Experimental results

formula & method & unit cell \\
\hline
Co(NH3)6(SO4)I (Fm-3m, K2PtCl6 type) & experiment & a = 10.71 Å \\
Nb5Ge3 (hexagonal, impurity phase in Nb3Ge sample) & experiment & a = 7.65 Å, c = 5.33 Å \\
CoF2(H2O)4 & experiment & a = 7.552 Å, b = 12.65 Å, c = 5.287 Å \\
HoFe10V2 (I4/mmm, ThMn12 type) & experiment & a = 8.479 Å, c = 4.767 Å \\
CdBiS2Br (monoclinic) & experiment & a = 12.977 Å, b = 4.012 Å, c = 9.584 Å \\
Ce2Zr2.94Ba0.02Nb0.04(MoO4)9 (R-3c, ceramic, trigonal, 298 K) & experiment & a = 9.841 Å, c = 58.901 Å \\
FeS2 (marcasite) & experiment & a = 4.44 Å, b = 5.42 Å, c = 3.39 Å \\
K8Th(MoO4)6 (monoclinic palmierite type) & experiment & a = 10.48 Å, b = 5.9 Å, c = 7.852 Å \\
Ni50.3Mn26.9Ga22.8 (Fm-3m, polycrystal, L21 austenite, 298 K) & experiment & a = 5.83 Å \\
(NH4)2Mg(H2O)6(SO4)2 (boussingaultite) & experiment & a = 9.316 Å, b = 12.596 Å, c = 6.198 Å \\
MoOCl3(POCl3) & experiment & a = 6.264 Å, b = 13.341 Å, c = 12.089 Å \\
Co(NH3)5(H2O)(SO4)Br (Fm-3m, K2PtCl6 type) & experiment & a = 10.45 Å \\